| formula | density [g/cm³], lab-measured |
|---|---|
| K2PdCl4 (P4/mmm) | 2.7 |